compound, source, heat of adsorption [kcal/mol]
"Rh (dilute layer, chemisorption, for H2)", experimental, 26
"C (graphite, graphitized carbon black, initial differential heat, approximate, for acetone)", experimental, 8.3
"C (powder, uncoated graphitized carbon, low coverage, for aniline, 373 to 423 K)", experimental, 13
"Cu (powder, initial heat, powder from nitrate, for O2)", experimental, 76
"C (powder, graphite, graphitized carbon black Sterling FTG, isosteric, zero coverage, for C5H12)", experimental, 8.8
"Pd (dilute layer, chemisorption, for H2)", experimental, 27
"C (powder, graphite, graphitized carbon black, isosteric heat, for trans-1,3-dimethylcyclohexane)", experimental, 11
"Ru ((101) face, bond energy relative to gaseous O atom, for O)", experimental, 95
"Pd ((110) face, initial, low coverage, for CO)", experimental, 40
"Mn (film, initial heat, low coverage, evaporated film, for CO)", experimental, 78
"Mo ((100) face, M-H bond energy, relative to free H atoms, derived from H2 desorption energy, for H)", experimental, 66
"Ni ((100) face, for CO, 350 K)", experimental, 30
"Fe (initial heat, mobile molecular adsorption, for N2, 90 K)", experimental, 10
"W (dissociative adsorption, for N2)", experimental, 95
"W (initial differential heat, zero-coverage limit, for C2H4)", experimental, 102
"Mn (film, initial heat, low coverage, evaporated film, for O2)", experimental, 150
"Ni ((111) face, for CO)", experimental, 27
"W (differential heat, dissociative chemisorption, for H2)", experimental, 45
"C (powder, graphite, graphitized carbon black, isosteric heat, for trans-hept-2-ene)", experimental, 11
"Pt ((210) face, initial, low coverage (maximum value), for Xe)", experimental, 7.2
"W ((111) face, for N2)", experimental, 75
"Ni ((111) face, fcc, for N)", experimental, 135
"C (graphite, isosteric, zero-coverage limit, for CCl4, 231.2 to 323.2 K)", experimental, 8.5
"Fe ((110) face, low coverage, per adsorbed atom, for N)", experimental, 138
"Ni (per C atom relative to free atom, averaged, densest face, for C)", experimental, 169
"Ti (initial heat, per mole H2, for H2)", experimental, 28
"Ni ((111) face, initial heat, for CO)", experimental, 26
"Cr2O3 (initial heat, oxidized surface, for H2, 298 K)", experimental, 72
"Pt (chemisorption, for I2, 1300 K)", experimental, 54
Fe (for NH3), experimental, 45
"Mn (film, initial heat, for CO2, 298 K)", experimental, 63
"Pt ((111) face, on-top site, for CO)", experimental, 35